Values from experiment

| compound | unit cell, measured |
|---|---|
| Ni0.5Zn0.5Fe2O4 | a = 8.39 Å |
| MoP2O7 (Pa-3, cubic) | a = 7.944 Å |
| Gd11Hg45 (F-43m, Sm11Cd45 type) | a = 21.551 Å |
| (NH4)2.58Al21.81O34 (β-Al2O3) | a = 5.596 Å, c = 22.888 Å |
| ThB6 (Pm-3m, CaB6 type) | a = 4.109 Å |
| HfOs2 (P63/mmc, MgZn2 type (C14)) | a = 5.2 Å, c = 8.492 Å |
| KNbO3 (orthorhombic (mm2)) | a = 5.69 Å, b = 3.969 Å, c = 5.726 Å |
| Al2S3 (β) | a = 3.58 Å, c = 5.83 Å |
| CsCl (Fm-3m, β (B1), above 730 K) | a = 7.1 Å |
| CaTiO3 (orthorhombic phase II, Pcmn setting, 298 K) | a = 5.367 Å, b = 7.644 Å, c = 5.444 Å |
| HoMn0.6Cr0.4O3 (orthorhombic GdFeO3 type, high-pressure synthesised phase) | a = 5.26 Å, b = 5.67 Å, c = 7.45 Å |
| Gd2S3 (α) | a = 7.339 Å |